Laboratory data

compound	Néel temperature (experimental) [K]
Tb (helimagnetic to paramagnetic)	230
KCr3(OH)6(SO4)2 (jarosite)	4.2
CoCl2 (hexagonal layered)	25
BaNi0.5W0.5O3	55
La2CuO4 (carefully reduced, oxygen excess much below 0.01)	315
FeP	125
Er (upper transition, ferromagnetic at lower temperature)	84
Ho (P63/mmc, hcp, paramagnetic to helical)	132
Cr (approximate value)	310
YBa2Cu3O6.15 (approximate value)	400
U(Ni0.75Cu0.25)2Ge2 (I4/mmm, ThCr2Si2 type)	135
Eu (Im-3m, b.c.c., approximate)	90
GdCuSn (P63/mmc, CaIn2 type)	24
CsMnBr3 (P63/mmc)	8.34
Mn0.76Pd0.24 (γ (fcc), approximate, to 3Q phase)	250
NdRh4B4 (upper of two magnetic transitions, zero field, Rh- and B-rich sample)	1.31
CoF2 (P42/mnm, rutile)	37.7
CeIr2Sn2	4.1
NdFe2Si2 (I4/mmm, BaAl4 type, Nd sublattice)	15.6
YbNi3Al9 (R32, ErNi3Al9 type, approximate, minimum in second derivative of resistivity)	3.2
KFeF4	135.79
PrCo2Ge2 (longitudinal spin wave order)	28
MnZn3 (Pm-3m, α)	155
NdS	8
CaFeO3	120
LaMnO3 (orthorhombic perovskite, A-type order)	140
Cu2OCl2 (Fddd, melanothallite)	70
MnO (rocksalt)	116
CuCl0.33Br0.67LaNb2O7	25
RbCoCl3 (upper transition, to partly ordered 3D phase)	28
Nd2S3 (α, ordering on one of two Nd sites)	2.75
Tb (approximate; antiferromagnetic only between 220 and 229 K)	229